Experimental results

Experiments find that Si (n-type, cleaved surface, with Cu) has a Schottky barrier for electrons of 0.77 eV.
Experiment gives SiC (F-43m, 3C, n-type, as-deposited contact, with Ag) a Schottky barrier for electrons of 0.4 eV.